Experimental results

Measurements on ErMn2 (P63/mmc, C14, for Mn, 1.4 K) yield a hyperfine field of 19 kOe.

Measurements on Fe0.75Co0.25TiO3 (ilmenite, for Fe, 4.2 K) yield a hyperfine field of 70 kOe.

Measurements on NiFe0.5V1.5O4 (spinel, tetrahedral A site, approximate, for Ni) yield a hyperfine field of 630 kOe.

Measurements on Yb6Fe23 (Fm-3m, Th6Mn23 type, f1 site, for Fe, 16 K) yield a hyperfine field of 309 kOe.

Measurements on La0.8Sr0.2Mn0.8Fe0.2O3 (powder, Fe3+ sextet, 11% abundance, for Fe, 15 K) yield a hyperfine field of 441 kOe.

Measurements on EuTe (for Te, 1.4 K) yield a hyperfine field of 86 kOe.

Measurements on Fe2O3 (R-3c, hematite, for Fe, 77 K) yield a hyperfine field of 527 kOe.

Measurements on Na2NiFeF7 (for Fe, 77 K) yield a hyperfine field of 290 kOe.

By experiment, one obtains for Co2MnGe (Fm-3m, L21, dilute 57Fe impurity on Co site, from 57Co doping; field negative, for Fe) a hyperfine field of 115 kOe.

By experiment, one obtains for Tm3Fe5O12 (Ia-3d, garnet, first of two Tm sites, for Tm, 20 K) a hyperfine field of 1700 kOe.

Measurements on Zn0.256Mn0.679Fe2.066O4 (Fd-3m, ceramic, spinel, octahedral B site, sextet B3; minor oxide additives, for Fe, 298 K) yield a hyperfine field of 341.9 kOe.

Measurements on Fe80P14B6 (amorphous, average of distribution, for Fe, 4.2 K) yield a hyperfine field of 280 kOe.

By experiment, one obtains for Eu2Mg17 (for Eu, 0.86 K) a hyperfine field of 215 kOe.

By experiment, one obtains for Fe2C (ε-carbide, hexagonal, second of two components, extracted from tempered Fe-C-Si alloy, for Fe) a hyperfine field of 174 kOe.

Measurements on FeOOH (δ, first of two fields, for Fe, 80 K) yield a hyperfine field of 505 kOe.

Measurements on Fe1.25Mn1.75Si (A,C site, for Fe, 4.2 K) yield a hyperfine field of 27 kOe.

Measurements on La0.8Sr0.2FeO3 (powder, Fe3+ sextet, 48% abundance, for Fe, 150 K) yield a hyperfine field of 558 kOe.

Measurements on Rh2MnGe (Fm-3m, L2_1 Heusler, dilute Ru impurity at Rh site, for Ru, 355 K) yield a hyperfine field of 49 kOe.

By experiment, one obtains for Pb0.5(Cu0.8Fe0.2)0.5Sr2Y0.5Ca0.5(Cu0.8Fe0.2)2O7 (powder, 1212, Fe4+ at Cu(1) site, low temperature, nominal composition, oxygen content approximate, for Fe) a hyperfine field of 472 kOe.

By experiment, one obtains for Fe (dilute Cs-133 impurity in Fe, intermediate-field vacancy-associated site, implanted Xe-133 source, for Cs) a hyperfine field of 135 kOe.

Measurements on CuFe2O4 (cubic, A and B sites unresolved, for Fe, 300 K) yield a hyperfine field of 473 kOe.

Measurements on Co (for Co) yield a hyperfine field of 217 kOe.

Measurements on FeSn2 (approximate, for Sn, 295 K) yield a hyperfine field of 25 kOe.

By experiment, one obtains for FeB (for Fe, 300 K) a hyperfine field of 118 kOe.

By experiment, one obtains for La0.6Sr0.4FeO3 (R-3c, rhombohedral, Fe3+ sextet 2, O2-quenched, for Fe, 130 K) a hyperfine field of 497.1 kOe.

Measurements on Rh2FeSn (Heusler, for Sn, 293 K) yield a hyperfine field of 51.5 kOe.

By experiment, one obtains for Fe (polycrystal, dilute Co impurity in Fe, low temperature (0.85-4.5 K), for Co) a hyperfine field of 300 kOe.

By experiment, one obtains for Rh2FeSn (Heusler, for Sn, 300 K) a hyperfine field of 48 kOe.

Measurements on Fe4N (γ', face-centre Fe site I, intensity 2, for Fe, 298 K) yield a hyperfine field of 215.5 kOe.

Measurements on EuPb3 (extrapolated to 0 K, for Eu, 0 K) yield a hyperfine field of 245 kOe.

Measurements on Ni3Fe (disordered by 90% cold rolling, average field, for Fe) yield a hyperfine field of 292.5 kOe.

Measurements on EuF2 (saturation value, Eu2+, Eu-151, for Eu) yield a hyperfine field of 333 kOe.